Values from experiment

Experiments find that CaF2 (Fm-3m, at 281 nm, fluorite, 291 K) has a refractive index of 1.4581. Experiment gives Zn2(AsO4)(OH) (at 589 nm, adamite, natural, Laurium, Greece, middle principal value) a refractive index of 1.734. Experiment gives AlO(OH) (at 589 nm, diaspore, middle principal value) a refractive index of 1.72. Experiment gives SrTiO3 (average, nominally visible light, 298 K) a refractive index of 2.49. Experiment gives HBO2 (Pnma, at 589 nm, orthorhombic, HBO2-III, middle principal value) a refractive index of 1.503. Experiments find that PbSO4 (at 404.7 nm, anglesite, least principal value, 291 K) has a refractive index of 1.9243. Experiment gives LiGd(MoO4)2 (I41/a, scheelite, approximate, both polarisations) a refractive index of 1.95. Experiment gives Al2Si2O5(OH)4 (at 589 nm, kaolinite, single listed index) a refractive index of 1.565. Experiment gives Na3KAl4Si4O16 (at 589 nm, nepheline, least principal value) a refractive index of 1.534. Experiments find that NaI (at 420 nm, Tl-doped scintillator) has a refractive index of 1.8. Experiment gives CaMgB6O11(H2O)6 (P2/c, at 589 nm, hydroboracite, middle principal value) a refractive index of 1.537. Experiment gives C (at 589.2 nm, diamond) a refractive index of 2.4176. Experiment gives Ca3Fe2(SiO4)3 (Ia-3d, at 589 nm, andradite garnet, natural gemstone) a refractive index of 1.89. Experiment gives Ti (at 589 nm, 300 K) a refractive index of 2.01. Experiment gives PbMoO4 (at 633 nm) a refractive index of 2.386. Experiment gives NaBr (Fm-3m, n infinity, electronic limit, no wavelength) a refractive index of 1.615. Experiments find that MgSO4(H2O)7 (at 589 nm, middle principal value, 293 K) has a refractive index of 1.4552. Experiment gives CoF3 (at 589 nm, greatest principal value) a refractive index of 1.726. Experiments find that HIO3 (at 350 nm, α, least principal value, 293 K) has a refractive index of 1.9612. Experiment gives KAlSi3O8 (at 589 nm, microcline, greatest principal value) a refractive index of 1.5263. Experiment gives CaAl2Si2O8 (at 589 nm, hexagonal, synthetic, along c) a refractive index of 1.59. Experiment gives Mn4Al2(Si2Al2)O10(OH)8 (at 589 nm, kellyite, least principal value) a refractive index of 1.639. Experiments find that MgFe4(SO4)6(OH)2(H2O)20 (P-1, at 589 nm, magnesiocopiapite, greatest principal value) has a refractive index of 1.576. Experiment gives TlBr (at 589 nm) a refractive index of 2.418. Experiment gives CaAl2Si2O8(H2O)4 (at 589 nm, gismondine, mean refractive index) a refractive index of 1.54. Experiments find that AlO(OH) (at 589 nm, least principal value) has a refractive index of 1.702. Experiment gives SiC a refractive index of 2.61. Experiments find that Cr (at 600 nm, polished bulk metal) has a refractive index of 3.64. Experiments find that CuSO4K2SO4(H2O)6 (at 589 nm, greatest principal value, 298 K) has a refractive index of 1.502. Experiment gives NaCl (at 300 nm, cubic) a refractive index of 1.6066. Experiments find that ZrSiO4 (I41/amd, at 589.3 nm, zircon, birefringent) has a refractive index of 1.923. Experiment gives SrF2 (at 589 nm, undoped) a refractive index of 1.438.